Experimental results

Tm | measured | melting point 1550 °C
IF5 | measured | melting point 9.4 °C
Na2SO4(H2O)10 (incongruent, hydrate) | measured | melting point 32 °C
Ga6Pu (incongruent) | measured | melting point 375 °C
W0.752Re0.248 | measured | melting point 3130 °C
TiN (Fm-3m, B1) | measured | melting point 2930 °C
YbF2 (Fm-3m, fluorite) | measured | melting point 1410 °C
As2Se3 | measured | melting point 377 °C
CaZrO3 | measured | melting point 2380 °C
InCl3 (monoclinic) | measured | melting point 583 °C
Li9Ga3(P2O7)3(PO4)2 (trigonal, incongruent) | measured | melting point 765 °C
Se (metallic) | measured | melting point 217 °C
W (bcc) | measured | melting point 3400 °C
NdSnTe2 (incongruent) | measured | melting point 860 °C
NaOH | measured | melting point 320 °C
CrB2 (hexagonal) | measured | melting point 2200 °C
Sn (bct) | measured | melting point 232 °C
Ca3Ti2O7 (CaTiO3 separates on melting) | measured | melting point 1770 °C
Cu2MnSnS4 (tetragonal, incongruent) | measured | melting point 904 °C
K2Ge4O9 | measured | melting point 1040 °C
TiAl (solidus) | measured | melting point 1460 °C
AlBr3 | measured | melting point 97 °C
YFeO3 | measured | melting point 1700 °C
PbCr2Te4 (congruent) | measured | melting point 920 °C
Yb2O3 (Sc2O3 type) | measured | melting point 2440 °C
CeSn3 (Pm-3m, AuCu3 type) | measured | melting point 1160 °C
TbI3 | measured | melting point 952 °C
LiSrGaF6 (P-31c, colquiriite, Cr3+-doped) | measured | melting point 716 °C
Fe(NO3)3(H2O)6 (orthorhombic) | measured | melting point 35 °C
ICl | measured | melting point 27 °C
KV3O8 (incongruent) | measured | melting point 486 °C
Y3Al5O12 (Ia-3d, garnet) | measured | melting point 1940 °C